By experiment, one obtains for Al72Pd19.5Mn8.5 (quasicrystal) an elastic constant C12 of 73 GPa.
By experiment, one obtains for BaTiO3 (cubic) an elastic constant C12 of 140 GPa.
By experiment, one obtains for Pd (220 K) an elastic constant C12 of 174 GPa.
By experiment, one obtains for Fe (100 K) an elastic constant C12 of 137 GPa.
By experiment, one obtains for As (trigonal, 298 K) an elastic constant C12 of 30 GPa.
Measurements on Cd (hexagonal, 298 K) yield an elastic constant C12 of 39 GPa.
Measurements on PbMg0.2233Nb0.4467Ti0.33O3 (domain-engineered multidomain, (001) cut, macroscopic 4mm, 298 K) yield an elastic constant C12 of 103 GPa.
By experiment, one obtains for Fe0.95O (298 K) an elastic constant C12 of 121 GPa.
Measurements on GaAs (adiabatic, suggested value, 77 K) yield an elastic constant C12 of 56 GPa.
Measurements on MgSiO3 (enstatite, 298 K) yield an elastic constant C12 of 72 GPa.
By experiment, one obtains for Y (300 K) an elastic constant C12 of 28 GPa.
By experiment, one obtains for Pb (fcc, 298 K) an elastic constant C12 of 41 GPa.